{"formula": "GdFeO3 (orthoferrite, weak ferromagnetic moment of canted antiferromagnet)", "source": "measured", "saturation moment per atom [μB]": 0.0098}
{"formula": "Zn0.95Sc0.05O (film)", "source": "measured", "saturation moment per atom [μB]": 0.0075}
{"formula": "DyFe10Cr2 (I4/mmm, ThMn12 type, 77 K)", "source": "measured", "saturation moment per atom [μB]": 0.754}
{"formula": "RuSr2Y1.5Ce0.5Cu2O10 (Ru-1222, extrapolated to infinite field (1/H = 0), 5 K)", "source": "measured", "saturation moment per atom [μB]": 0.0441}
{"formula": "Mg1.1Fe1.8Sn0.1O4 (Fd-3m, spinel, quenched from 900 C)", "source": "measured", "saturation moment per atom [μB]": 0.271}
{"formula": "Ba2Zn2Fe28O46 (X-type hexaferrite)", "source": "measured", "saturation moment per atom [μB]": 0.705}
{"formula": "La0.70Sr0.30MnO3 (rhombohedral)", "source": "measured", "saturation moment per atom [μB]": 0.7}
{"formula": "GdCo5 (4.2 K)", "source": "measured", "saturation moment per atom [μB]": 0.258}